Forbidden gap
- BGSe: 2.64 eV
- zinc gallium selenide: 2.2 eV